Values from experiment

By experiment, one obtains for ZrC (fcc) a microindentation hardness of 2560 kgf/mm².